Reported measurements

In the laboratory, CaAlF5 shows a melting point of 830 °C.
In the laboratory, Ga4Sb6Te3 (incongruent) shows a melting point of 600 °C.
According to lab measurements, Pt0.68Rh0.32 has a melting point of 1900 °C.
In the laboratory, PuS (cubic) shows a melting point of 2350 °C.
According to lab measurements, MgTi2O5 (Ti3O5 type) has a melting point of 1660 °C.
In the laboratory, OsF5 (MoF5 type) shows a melting point of 70 °C.
According to lab measurements, NbCl3O has a melting point of 429 °C.
In the laboratory, NaOH shows a melting point of 323 °C.
According to lab measurements, I2ClSbCl6 has a melting point of 70 °C.
In the laboratory, Sr2Te3 (incongruent) shows a melting point of 920 °C.
In the laboratory, CaPb3 shows a melting point of 670 °C.
According to lab measurements, PbWO4 (I41/a, stolzite) has a melting point of 1130 °C.
In the laboratory, MgO shows a melting point of 2832 °C.
In the laboratory, CuCN (monoclinic) shows a melting point of 474.5 °C.
According to lab measurements, Pd has a melting point of 1545 °C.
According to lab measurements, TlPbCl3 (incongruent) has a melting point of 397 °C.
In the laboratory, FeO (stoichiometric) shows a melting point of 1377 °C.
In the laboratory, HfSi shows a melting point of 2100 °C.
In the laboratory, Y2O3 shows a melting point of 2455 °C.
In the laboratory, Pb2P2Se6 (congruent) shows a melting point of 784 °C.
According to lab measurements, Pt0.928Os0.072 (solidus) has a melting point of 1820 °C.
In the laboratory, CrSi2 (P6222, C40) shows a melting point of 1490 °C.
In the laboratory, ZrC shows a melting point of 3400 °C.
In the laboratory, NaHS shows a melting point of 350 °C.